Experimental results

| formula | heat of fusion [kcal/mol], experimental |
|---|---|
| COCl2 | 1.371 |
| Sn | 1.74 |
| Tm | 4.4 |
| N3P3F6 | 5.3 |
| U | 2.185 |
| CO (solid, triple point) | 0.2 |
| SrCl2 | 3.88 |
| KOH | 2.24 |
| P4 | 0.6 |
| Y | 2.724 |
| H3PO3 | 3.072 |
| Na5Pb2 | 12 |